Laboratory data

TiC (mean linear coefficient, 273 to 1273 K) | experimental | linear thermal expansion coefficient 7.4 10⁻⁶/K
Ti (polycrystal, commercially pure, typical mean, 273 to 588 K) | experimental | linear thermal expansion coefficient 9.2 10⁻⁶/K